Reported measurements

Task: give the experimental result for URhGe (for U).
Answer: effective paramagnetic moment 1.74 μB

Q: What effective paramagnetic moment has been measured for Nd2O3 (for Nd, 293 K)?
A: 3.79 μB.

Task: give the experimental result for ReOCl4 (for Re).
Answer: effective paramagnetic moment 1.5 μB

Q: What effective paramagnetic moment has been measured for ErAu (Pm-3m, CsCl type, for Er)?
A: 9.42 μB.

Q: What effective paramagnetic moment has been measured for Co0.0763Mg0.9237O (powder, rock-salt, high-surface-area powder outgassed at 800 C, temperature-independent term subtracted, for Co, 77 to 373 K)?
A: 5.18 μB.

Q: What effective paramagnetic moment has been measured for Eu (metal, for Eu)?
A: 8.3 μB.

Task: give the experimental result for UCu2Si2 (for U).
Answer: effective paramagnetic moment 3.5 μB

Q: What effective paramagnetic moment has been measured for Cr(CN)2 (from susceptibility at 293 K, for Cr, 293 K)?
A: 2.79 μB.